Measured properties

As measured, Cs2LiBi(NO2)6 (J2_1 or related structure) is found to have a unit cell of a = 10.94 Å.
ZnS (P63mc, wurtzite 2H) was studied experimentally, and its unit cell equals a = 3.81 Å, c = 6.24 Å.
As measured, Os (hexagonal, 298 K) is found to have a unit cell of a = 2.734 Å.
CaSiO3 (wollastonite-2M) was studied experimentally, and its unit cell equals a = 15.424 Å, b = 7.324 Å, c = 7.069 Å.
As measured, Nb3Ge (Pm-3n, powder, β-W) is found to have a unit cell of a = 5.168 Å.
PbSc0.4333W0.2167Ti0.35O3 (Fm-3m, powder, perovskite, B-site ordered, doubled perovskite cell; temperature not stated (20 K or 290 K)) was studied experimentally, and its unit cell equals a = 8.062 Å.
Cs5In3As4 (monoclinic) was studied experimentally, and its unit cell equals a = 17.037 Å, b = 12.253 Å, c = 18.105 Å.
HgBa2CuO4 (P4/mmm, Hg-1201) was studied experimentally, and its unit cell equals a = 3.86 Å, c = 9.5 Å.
As measured, CrRh2Te4 (Cr3S4 type, 298 K) is found to have a unit cell of c = 11.4 Å.
As measured, Cu2CdSiS4 (orthorhombic) is found to have a unit cell of c = 6.254 Å.
Fe2Ge (NiAs type) was studied experimentally, and its unit cell equals a = 4.04 Å.
HoAs (Fm-3m, NaCl type) was studied experimentally, and its unit cell equals a = 5.771 Å.
As measured, VF3 (DO12) is found to have a unit cell of a = 5.17 Å, c = 13.4 Å.
PbTiS3 (monoclinic) was studied experimentally, and its unit cell equals c = 11.44 Å.
RbSn2F5 (monoclinic) was studied experimentally, and its unit cell equals a = 10.124 Å, b = 4.272 Å, c = 7.401 Å.
AlSbO4 (P42/mnm, rutile type) was studied experimentally, and its unit cell equals a = 4.519 Å, c = 2.967 Å.